Reported measurements

| composition | superconducting temperature [K], experimental |
|---|---|
| Tl (zero field) | 2.39 |
| Ga (orthorhombic) | 1.08 |
| Fe1.1Te0.5Se0.5 (P4/nmm, polycrystal, tetragonal PbO type, resistive onset, approximate, nominal composition) | 14 |
| DyRh4B4 (I4/mmm, body-centred tetragonal, high-pressure synthesised) | 4.5 |